formula	linear thermal expansion coefficient (experimental) [10⁻⁶/K]
LaFe10.716Mn0.684Al1.6 (Fm-3c, polycrystal, NaZn13 type, 5 to 150 K)	-6.2
Ge (recommended values, 293 K)	5.7
Se (amorphous, glass, below Tg)	40
Co (293 to 373 K)	12